Values from experiment

In the laboratory, Ta (empirical, from tunnelling or Tc measurements) shows an electron–phonon coupling constant of 0.69.
In the laboratory, Nb (tunnelling) shows an electron–phonon coupling constant of 1.
According to lab measurements, Mo0.298Re0.288Ru0.361Pd0.010Pt0.043 (P63/mmc, hcp) has an electron–phonon coupling constant of 0.7.
According to lab measurements, Mo0.6Re0.4 (Im-3m, bcc, McMillan) has an electron–phonon coupling constant of 0.86.
According to lab measurements, Mo0.9Re0.1 (bcc, from measured Tc with mu* = 0.13, McMillan) has an electron–phonon coupling constant of 0.51.
According to lab measurements, Al (point-contact (transport-like) lambda, free-electron model) has an electron–phonon coupling constant of 0.45.
According to lab measurements, Re has an electron–phonon coupling constant of 0.37.
In the laboratory, Ti (film, from electron relaxation time, Debye phonon spectrum assumed, 298 K) shows an electron–phonon coupling constant of 0.58.
In the laboratory, Pb (empirical, from tunnelling or Tc measurements) shows an electron–phonon coupling constant of 1.6.
According to lab measurements, Mo0.31Ge0.69 (amorphous, film, taking Coulomb pseudopotential as 0.1, McMillan) has an electron–phonon coupling constant of 0.36.
In the laboratory, Zr0.25Nb0.75 (bcc, from Tc and Debye temperature, mu* = 0.13 assumed, McMillan) shows an electron–phonon coupling constant of 0.93.
In the laboratory, Nb3Al (Pm-3n, A15, McMillan) shows an electron–phonon coupling constant of 1.6.
In the laboratory, Cd (P63/mmc, hcp) shows an electron–phonon coupling constant of 0.38.
According to lab measurements, V3Si has an electron–phonon coupling constant of 1.1.
In the laboratory, La (dhcp) shows an electron–phonon coupling constant of 0.85.
According to lab measurements, Nb75Ge25 (amorphous, derived from measured Tc and Debye temperature, McMillan) has an electron–phonon coupling constant of 0.63.